Measured properties

Al (film, approximate, sputtered film on glass) | experimental | nanoindentation hardness 0.5 GPa
Ti3AlC2 (polycrystal, within single grains, limiting value at large depth) | experimental | nanoindentation hardness 11.4 GPa